Experimental results

Task: give the experimental result for CuSbS2 (Pnma, orthorhombic F5_6).
Answer: density 5 g/cm³